Reported measurements

In the laboratory, (Y0.84Sr0.16)Sr2Cu2.77Fe0.01(SO4)0.22O6.12 (Pmmm, polycrystal, vs metallic Fe at RT; species C, quasi-octahedral Cu(2) site, for Fe, 298 K) shows an isomer shift of 0.156 mm/s.

According to lab measurements, EuCl2 (151Eu, Eu2+, against Eu2O3, for Eu, 298 K) has an isomer shift of -14.33 mm/s.